Energy gap
- CrSb₂: 0.16 eV
- Cu₃SbSe₄: 0.31 eV